{"formula": "Pt (single crystal or bulk)", "source": "measured", "Young's modulus [GPa]": 170}
{"formula": "BaTiO3 (ceramic, poled ceramic, perpendicular to poling axis)", "source": "measured", "Young's modulus [GPa]": 110}
{"formula": "PbTe (polycrystal, n-type, hot extruded)", "source": "measured", "Young's modulus [GPa]": 59}
{"formula": "SiC (ceramic, pressure-assisted densification, density 3238 kg/m3)", "source": "measured", "Young's modulus [GPa]": 456}
{"formula": "ZrC0.964 (ceramic, hot-pressed, 3% porosity, adjusted to zero porosity, 298 K)", "source": "measured", "Young's modulus [GPa]": 386}
{"formula": "Fe (along [100])", "source": "measured", "Young's modulus [GPa]": 132}
{"formula": "Al (Fm-3m, polycrystal, A1 (fcc))", "source": "measured", "Young's modulus [GPa]": 71.9}
{"formula": "Dy (α, hexagonal)", "source": "measured", "Young's modulus [GPa]": 61.4}
{"formula": "Be (polycrystal, extruded structural-grade beryllium)", "source": "measured", "Young's modulus [GPa]": 290}
{"formula": "Al2O3 (whisker, along its axis)", "source": "measured", "Young's modulus [GPa]": 430}
{"formula": "MoSi2 (I4/mmm, tetragonal, sample density 5.991 g/cm3, about 96% dense)", "source": "measured", "Young's modulus [GPa]": 383.9}
{"formula": "Mo (298 K)", "source": "measured", "Young's modulus [GPa]": 331}
{"formula": "U (orthorhombic)", "source": "measured", "Young's modulus [GPa]": 205}
{"formula": "Al2O3 (R-3c, sapphire)", "source": "measured", "Young's modulus [GPa]": 420}
{"formula": "Pu (α, 298 K)", "source": "measured", "Young's modulus [GPa]": 96.5}
{"formula": "SiC (ceramic, sintered, under 2% porosity)", "source": "measured", "Young's modulus [GPa]": 400}